Experimental results

compound, source, piezoelectric coefficient d33 [pC/N]
"BaTi0.9Zr0.1O3 (ceramic, rhombohedral, 298 K)", measured, 200
LiNa3(MoO4)2(H2O)6 (sign undetermined), measured, 1.9